Reported measurements

In the laboratory, KH2PO4 (r41, unclamped, 546-633 nm) shows a Pockels coefficient of 8.6 pm/V. In the laboratory, BaTiO3 (at 1550 nm, r51 = r42, unclamped) shows a Pockels coefficient of 1261 pm/V.